Measured properties

Experiment gives In (face-centered tetragonal, mean over 0-100 C, 273 to 373 K) a heat capacity of 27.9 J/(mol K).